Experimental results

As measured, Mg2SiO4 (forsterite, at 1 MHz) is found to have a static permittivity of 6.2.

Ba0.917Ca0.083TiO3 (ceramic, poled, along poling axis, constant stress, low signal, 298 K) was studied experimentally, and its static permittivity equals 1200.

ZrO2 (film, solution-processed, photonic cured, 32-50 nm thick) was studied experimentally, and its static permittivity equals 16.7.

CaZnP2O7 (ceramic, microwave frequency) was studied experimentally, and its static permittivity equals 7.56.

TiO2 (tetragonal, at 100 kHz, along c, 299 K) was studied experimentally, and its static permittivity equals 190.

As measured, HoTiTaO6 (ceramic, euxenite, at microwave frequency) is found to have a static permittivity of 23.1.

ZnS (hexagonal, constant stress, along c) was studied experimentally, and its static permittivity equals 8.

As measured, BN (P63/mmc, hexagonal, in the basal plane, 300 K) is found to have a static permittivity of 6.85.

As measured, La5CrTi3O15 (ceramic, at 4.88 GHz) is found to have a static permittivity of 33.2.

AlP (300 K) was studied experimentally, and its static permittivity equals 9.8.

CdSe (P63mc, wurtzite, directional average) was studied experimentally, and its static permittivity equals 9.4.

As measured, SiO2 (α-quartz, constant stress (free), along a) is found to have a static permittivity of 4.507.

SiO2 (amorphous, at TDR (RF) frequencies, 298 K) was studied experimentally, and its static permittivity equals 3.9.

As measured, SiO2 (typical value) is found to have a static permittivity of 4.

As measured, CdTe (F-43m, zincblende, clamped) is found to have a static permittivity of 9.4.

(NH4)2Mn2(SO4)3 (P213, langbeinite type, at 10 kHz) was studied experimentally, and its static permittivity equals 9.5.